Laboratory data

Researchers measured Ta (single-crystal shear modulus on the glide plane) and found that its shear modulus is 60 GPa. When Fe (Im-3m, α, maximum over crystal directions) is measured, the shear modulus is 117 GPa. When W (same in all directions) is measured, the shear modulus is 152 GPa. When Mo is measured, the shear modulus is 117 GPa. Researchers measured SiO2 (amorphous) and found that its shear modulus is 31 GPa. When Fe (α, single-crystal modulus for specimen axis along the given direction, along [100]) is measured, the shear modulus is 116 GPa. Researchers measured AgCl (Fm-3m, rock salt, Hill average of single-crystal constants, 300 K) and found that its shear modulus is 8.1 GPa. Researchers measured BeO (ceramic, α, 99.5% pure, density 2.90 g/cm3) and found that its shear modulus is 138 GPa. When SiO2 (amorphous, fused quartz) is measured, the shear modulus is 28 GPa. Researchers measured CoF2 (P42/mnm, rutile, Hill average from single-crystal elastic constants, 298 K) and found that its shear modulus is 38 GPa. Researchers measured Rh (Fm-3m, (111) face, fcc, single-crystal shear modulus for slip in the {111} plane, not polycrystal average) and found that its shear modulus is 133 GPa. Researchers measured MgO (derived from single-crystal elastic compliances, along [110], 298 K) and found that its shear modulus is 122 GPa. Researchers measured BaZrO3 (cubic perovskite) and found that its shear modulus is 103 GPa. Researchers measured Zn (polycrystal) and found that its shear modulus is 41 GPa. Researchers measured SiO2 (β, 873 K) and found that its shear modulus is 41 GPa. Researchers measured Sm (polycrystal, 300 K) and found that its shear modulus is 20 GPa. Researchers measured W (Im-3m, bcc) and found that its shear modulus is 151 GPa. Researchers measured V2O3 (R-3c, α-Al2O3 type (trigonal), Hill average, 273 K) and found that its shear modulus is 80 GPa. When Pd (Fm-3m, fcc, 473 K) is measured, the shear modulus is 48 GPa. Researchers measured La (α, dhcp) and found that its shear modulus is 14 GPa. Researchers measured K2.8Li1.55Nb5.11O15 (tetragonal, Hill average of single-crystal constants, adiabatic, 298 K) and found that its shear modulus is 63 GPa. When W (same in all crystal directions) is measured, the shear modulus is 152 GPa. Researchers measured Ni (unmagnetised, soft, approximate value, 293 K) and found that its shear modulus is 76 GPa. When Al2O3 (R-3c, α, sapphire) is measured, the shear modulus is 145 GPa.